In the laboratory, P4S5 (α, monoclinic) shows a unit cell of a = 6.41 Å, b = 10.9 Å, c = 6.69 Å.
In the laboratory, Ag2ZnSnS4 (I-42m, pirquitasite, stannite type) shows a unit cell of a = 5.79 Å, c = 10.83 Å.
According to lab measurements, O (Pm-3n, γ, low-temperature solid) has a unit cell of a = 6.83 Å.
According to lab measurements, Na0.28WO3 (tetragonal I) has a unit cell of a = 17.1 Å, c = 7.5 Å.
In the laboratory, Pb7Sb8S19 (heteromorphite, monoclinic) shows a unit cell of c = 21.29 Å.
According to lab measurements, Cu5HoS4 (hexagonal Cu5RTe4 type) has a unit cell of a = 11.63 Å, c = 6.46 Å.
According to lab measurements, RbAgFeF6 (CsAgFeF6 type) has a unit cell of a = 7.17 Å, b = 7.52 Å, c = 10.37 Å.
According to lab measurements, NiO (Li-doped, 0.86% Ni3+) has a unit cell of a = 4.17 Å.
According to lab measurements, Tl (Im-3m, β, bcc, phase stable only above 507 K, temperature of measurement unclear) has a unit cell of a = 3.88 Å.
According to lab measurements, Bi2Te3 (rhombohedral, 298 K) has a unit cell of a = 4.38 Å, c = 30.49 Å.
According to lab measurements, LiAl(SiO3)2 (spodumene, 298 K) has a unit cell of a = 9.45 Å, b = 8.39 Å, c = 5.21 Å.
According to lab measurements, Pb1.12VS3.12 (monoclinic) has a unit cell of a = 5.73 Å.
In the laboratory, SrTa4O11 (tetragonal) shows a unit cell of a = 52.65 Å, c = 7.74 Å.
In the laboratory, Rb2TiBr6 (Fm-3m, powder, K2PtCl6 type) shows a unit cell of a = 10.46 Å.
In the laboratory, Sr2DyNbO6 (ceramic, monoclinic double perovskite, 298 K) shows a unit cell of a = 5.73 Å, b = 5.91 Å, c = 8.22 Å.
In the laboratory, Bi2Se3 (R-3m) shows a unit cell of a = 4.13 Å, c = 28.55 Å.
According to lab measurements, Dy0.33TaO3 (monoclinic perovskite, monoclinic angle is gamma) has a unit cell of a = 3.83 Å, b = 3.83 Å, c = 7.75 Å.
According to lab measurements, Dy3(BO3)2F3 (293 K) has a unit cell of a = 12.39 Å, b = 6.16 Å, c = 8.31 Å.
In the laboratory, Ca8(UO2)4(CO3)12(H2O)21 (pseudomarkeyite) shows a unit cell of a = 17.53 Å, b = 18.55 Å, c = 9.13 Å.
In the laboratory, Cr0.3Ni0.7Fe2O4 (Fd-3m, powder, spinel) shows a unit cell of a = 8.34 Å.
According to lab measurements, RbCr(SO4)2(H2O)12 (Pa-3, alum) has a unit cell of a = 12.3 Å.
In the laboratory, ZrS (cF8) shows a unit cell of a = 5.25 Å.
In the laboratory, WO3 (monoclinic) shows a unit cell of c = 7.69 Å.
In the laboratory, AgTaO3 (perovskite) shows a unit cell of a = 3.93 Å, b = 3.91 Å, c = 3.93 Å.